Experimental results

Experiment gives LiZnP (F-43m, ZB) a melting point of 1120 K.
Experiments find that SrF2 (Fm-3m, fluorite) has a melting point of 1720 K.
Experiment gives Eu a melting point of 1100 K.
Experiment gives Mo a melting point of 2900 K.